Band gap
- Ga0.6In0.4As: 0.9 eV
- IrAs2: 1.0 eV
- AgAsSe2: 0.9 eV
- LaZnAsO: 1.5 eV
- AlAs: 2.16 eV
- Cu3AsSe4 (I-42m): 0.88 eV